formula & method & Néel temperature [K] \\
\hline
DyPd2Sn (Fm-3m, L2_1 (Heusler)) & experiment & 7 \\
SmAlO3 (Pnma, orthorhombic) & experiment & 1.3 \\
UC0.05N0.95 (Fm-3m, NaCl type) & experiment & 40 \\
TbPtSn (Fe2P type) & experiment & 12 \\